composition & method & diffusion prefactor D0 [cm²/s] \\
\hline
Se (hexagonal, for Se, along c, 425 to 488 K) & experiment & 0.2 \\
Cr (for Mo, 1373 to 1673 K) & experiment & 0.0027 \\
Pu0.3Zr0.7 (intrinsic diffusion in alloy, for Pu) & experiment & 0.4 \\
Ca (Im-3m, bcc, for C) & experiment & 0.0027 \\